BaMo₆Se₈ has no bandgap: it is a metal. Consider BaZnGeSe₄, which has a bandgap of 2.46 eV. Take the bandgap of Ag₂BaGeSe₄ to be about 1.57 eV. KHgSbSe₃ is known to have a bandgap of 1.85 eV.